Measured properties

Task: give the experimental result for BN (ceramic, hexagonal, typical recommended value, 1273 K).
Answer: thermal conductivity 20 W/(m K)

Task: give the experimental result for BeAl2O4 (Pnma, chrysoberyl, Cr-doped (alexandrite), 0.05-0.3 at% Cr).
Answer: thermal conductivity 23 W/(m K)

Task: give the experimental result for SiC (973 K).
Answer: thermal conductivity 63 W/(m K)

Q: What thermal conductivity has been measured for Nb (298 K)?
A: 45 W/(m K).

Q: What thermal conductivity has been measured for Cu0.67Zn0.33?
A: 122 W/(m K).

Q: What thermal conductivity has been measured for RbCl (Fm-3m, rocksalt, 124 K)?
A: 7.6 W/(m K).

Task: give the experimental result for MgSiO3 (orthorhombic enstatite, along a, 300 K).
Answer: thermal conductivity 3.3 W/(m K)

Task: give the experimental result for Pb (commercially pure, 113 K).
Answer: thermal conductivity 38 W/(m K)

Q: What thermal conductivity has been measured for Al2O3 (ceramic, >99% Al2O3, unirradiated, 673 K)?
A: 15 W/(m K).

Q: What thermal conductivity has been measured for Ga (along a, 80 K)?
A: 50 W/(m K).

Q: What thermal conductivity has been measured for Se (amorphous, 300 K)?
A: 0.24 W/(m K).

Task: give the experimental result for TiO2 (rutile, along c, 298 K).
Answer: thermal conductivity 13 W/(m K)

Task: give the experimental result for Cu (residual resistivity ratio 100, 160 K).
Answer: thermal conductivity 415 W/(m K)

Task: give the experimental result for Ti1.008S2 (polycrystal, lattice part, out-of-plane direction of sintered sample, along c, 660 K).
Answer: thermal conductivity 1.8 W/(m K)

Task: give the experimental result for Lu2O3 (bixbyite, undoped).
Answer: thermal conductivity 12 W/(m K)

Q: What thermal conductivity has been measured for BeO (ceramic, 373 K)?
A: 230 W/(m K).

Task: give the experimental result for NaCl (500 K).
Answer: thermal conductivity 3 W/(m K)

Task: give the experimental result for TiO2 (polycrystal, sample density 4157 kg/m3, 600 K).
Answer: thermal conductivity 5 W/(m K)

Q: What thermal conductivity has been measured for La0.18Y1.82O3 (ceramic, cubic, 296 K)?
A: 6 W/(m K).

Q: What thermal conductivity has been measured for Ti4AlN2.9 (413 MAX phase, 298 K)?
A: 12 W/(m K).

Task: give the experimental result for W (273 to 373 K).
Answer: thermal conductivity 166 W/(m K)

Q: What thermal conductivity has been measured for Pb0.97Ga0.03Te (lattice part, electronic part subtracted, 298 K)?
A: 1.6 W/(m K).

Task: give the experimental result for Be (polycrystal, commercial grade I-70).
Answer: thermal conductivity 180 W/(m K)

Q: What thermal conductivity has been measured for Hg (solid, along c, 200 K)?
A: 34 W/(m K).